Measured properties

SbF5 by measurement -> melting point 7 °C
Pb5F8I2 (incongruent) by measurement -> melting point 573 °C
Ni by measurement -> melting point 1470 °C
ThC (Fm-3m, B1) by measurement -> melting point 2520 °C